Measured properties

U (polycrystal, residual resistivity subtracted, 200 K) by measurement -> resistivity 21 μΩ cm
VN (printed as electrical conductivity) by measurement -> resistivity 62 μΩ cm
Pd (1300 K) by measurement -> resistivity 38 μΩ cm
Au0.0054Pd0.9946 (300 K) by measurement -> resistivity 11 μΩ cm
Nb0.5Zr0.5 (polycrystal, alloy wire, 273 K) by measurement -> resistivity 63 μΩ cm
Al (pure, 373.15 K) by measurement -> resistivity 3.9 μΩ cm
Nb (Im-3m, bcc, 77 K) by measurement -> resistivity 3 μΩ cm
Cu0.284Ni0.716 (alloy, composition converted from wt%, 400 K) by measurement -> resistivity 45 μΩ cm